Reported measurements

By experiment, one obtains for Ho (α, 298 K) a standard entropy of 17.93 cal/(mol K).
Measurements on CsBrO3 (298 K) yield a standard entropy of 39.1 cal/(mol K).
By experiment, one obtains for Sm2O3 (includes estimated entropy below lowest measured temperature, 298.15 K) a standard entropy of 36.1 cal/(mol K).
By experiment, one obtains for MnFe2O4 (298 K) a standard entropy of 37 cal/(mol K).
By experiment, one obtains for CeO2 (298 K) a standard entropy of 16 cal/(mol K).
Measurements on Ca (298 K) yield a standard entropy of 10 cal/(mol K).
By experiment, one obtains for MnS2 (pyrite, 298 K) a standard entropy of 23.88 cal/(mol K).
Measurements on UO2 (fcc cubic) yield a standard entropy of 18.63 cal/(mol K).
Measurements on UOCl2 (298 K) yield a standard entropy of 33.1 cal/(mol K).
By experiment, one obtains for Ca3SiO5 (298 K) a standard entropy of 40.3 cal/(mol K).
By experiment, one obtains for PbSiO3 (crystalline, 298 K) a standard entropy of 26.2 cal/(mol K).
Measurements on Al2O3 (α, 298.15 K) yield a standard entropy of 12.18 cal/(mol K).